Reported measurements

formula	heat capacity (lab-measured) [cal/(mol K)]
UO2SO4 (β, 298 K)	34.7
Hg2SO4	31.44
MnTiO3 (R-3, MnTiO3 I, ilmenite, 298.15 K)	23.93
HgO (278 to 371 K)	11.5